Reported measurements

TaC (film, 4f5/2, for Ta) | experimental | core-level binding energy 25.4 eV
Bi (5p3/2, for Bi) | experimental | core-level binding energy 93.6 eV
YH3 (3p3/2, for Y) | experimental | core-level binding energy 301 eV
MoS2 (3d5/2, Mo surrounded by 6 Mo atoms, for Mo) | experimental | core-level binding energy 229.6 eV